Laboratory data

By experiment, one obtains for (NH4)2PbCl6 a density of 2.925 g/cm³.
Measurements on Cd(NH3)4SeSO3 yield a density of 2.37 g/cm³.
By experiment, one obtains for Pt0.826Rh0.174 (polycrystal, melted, annealed, Pt-10 wt% Rh, 298 K) a density of 20 g/cm³.
Measurements on Cu3FeS8 (fukuchilite, natural mineral, intergrown with pyrite and covellite) yield a density of 4.86 g/cm³.
By experiment, one obtains for Mn2Sb a density of 7 g/cm³.
By experiment, one obtains for Mg2Al4Si5O18 (cordierite, theoretical density) a density of 2.545 g/cm³.
By experiment, one obtains for Nb (wire) a density of 8.6 g/cm³.
Measurements on Ca2V2O7(H2O)2.5 yield a density of 2.45 g/cm³.
By experiment, one obtains for LiBH4(NH3) (powder) a density of 0.673 g/cm³.
Measurements on MgSO4(H2O)7 (epsomite) yield a density of 1.7 g/cm³.
Measurements on CoO (Fm-3m, halite) yield a density of 6.45 g/cm³.
By experiment, one obtains for KAlSiO4 (kaliophilite, hexagonal, specific gravity of mineral) a density of 2.61 g/cm³.
Measurements on Sn (metallic form) yield a density of 7.3 g/cm³.
Measurements on CaAl2Si2O8 (P-1, anorthite) yield a density of 2.77 g/cm³.
By experiment, one obtains for Ca12Al14O33 (cubic, may contain some hydroxyl) a density of 2.69 g/cm³.
By experiment, one obtains for CaF2 (natural) a density of 3.18 g/cm³.
Measurements on HNO3(H2O)3 (solid, 194 K) yield a density of 1.583 g/cm³.
By experiment, one obtains for Eu a density of 5.264 g/cm³.
By experiment, one obtains for V2O3 a density of 4.85 g/cm³.
By experiment, one obtains for Te (hexagonal-rhombohedral, metallic) a density of 6.24 g/cm³.
Measurements on ICl3 yield a density of 3.19 g/cm³.
Measurements on Cu2NiTiO4 (R-3m, CuFeO2 type) yield a density of 5.48 g/cm³.
By experiment, one obtains for K2Si2O5 a density of 2.5 g/cm³.
By experiment, one obtains for NpF6 (Pnma, orthorhombic) a density of 5.026 g/cm³.
By experiment, one obtains for Pr2O2Se (hexagonal) a density of 6.65 g/cm³.
By experiment, one obtains for Se (gray, hexagonal, 293 K) a density of 4.792 g/cm³.
By experiment, one obtains for As2S2 a density of 3.55 g/cm³.
Measurements on Er2Si2O7 yield a density of 6.1 g/cm³.
By experiment, one obtains for As (γ (yellow, cubic), 291 K) a density of 2.026 g/cm³.
By experiment, one obtains for MgO (ceramic, specific gravity) a density of 3.6 g/cm³.
By experiment, one obtains for Ca1.44Mg0.84Fe0.69Mn0.03Al2Si3O12 (garnet, 298 K) a density of 3.741 g/cm³.
Measurements on Co (P63/mmc, hcp) yield a density of 8.83 g/cm³.